compound	cohesive energy (lab-measured) [kJ/mol]
Re (enthalpy of atomisation at 298 K, 298 K)	791
Fe (atomisation enthalpy)	416
Ag (fcc, atomisation enthalpy at 298 K, 298 K)	286.2
Te (enthalpy of atomization at 298 K, 298 K)	196.73
Ag (heat of atomization at 298 K, 298 K)	285
Ni (enthalpy of atomisation at 298 K, not 0 K, 298 K)	430.1
Bi (enthalpy of atomization at 298 K, 298 K)	199
Sr (sublimation enthalpy at 298.15 K, 298 K)	164
SiC	1250
Fe	402
SiO2 (standard enthalpy of atomization)	1864.9
Al (sublimation enthalpy at 298.15 K, 298 K)	333
Th (standard enthalpy of atomisation)	602
Tl (standard atomisation enthalpy at 298 K, 298.15 K)	181.3
Sc (enthalpy of atomization at 298 K, 298 K)	377.8
Pb (enthalpy of atomisation)	195.2